Cu (for Zn, 1073 to 1123 K) by measurement -> activation energy of diffusion 45 kcal/mol
Ag0.748Au0.252 (for Ag, 929 to 1183 K) by measurement -> activation energy of diffusion 42.8 kcal/mol